Laboratory data

## ZrO2 (film, nanocrystalline, localized band-edge state, uncertainty 0.2 eV, for grain-boundary bonding distortion)
Measured results
defect level below the conduction band: 0.6 eV

## Si (acceptor (tentative), for cobalt-hydrogen complex CoHx)
Measured results
defect level below the conduction band: 0.07 eV

## Si (2-/- transition, for divacancy)
Measured results
defect level below the conduction band: 0.23 eV

## Si (donor, neutral pair, for Se pair)
Measured results
defect level below the conduction band: 0.21 eV

## C (Fd-3m, diamond, donor, substitutional site, type Ib, for N)
Measured results
defect level below the conduction band: 1.7 eV

## Si (for Re)
Measured results
defect level below the conduction band: 0.17 eV

## Si (interstitial, shallower electron trap E1, for V)
Measured results
defect level below the conduction band: 0.22 eV

## Si (interstitial, E1 level, for V)
Measured results
defect level below the conduction band: 0.2 eV

## GaP (isoelectronic trap, for Cd-O nearest-neighbour pair)
Measured results
defect level below the conduction band: 0.4 eV

## Ge (donor, for Li)
Measured results
defect level below the conduction band: 0.01 eV

## Si (acceptor, radiation-induced, off-centre substitutional site, for substitutional O (vacancy trapped by interstitial oxygen))
Measured results
defect level below the conduction band: 0.16 eV

## InP (electron trap, n-type, LEC-grown, for O)
Measured results
defect level below the conduction band: 0.54 eV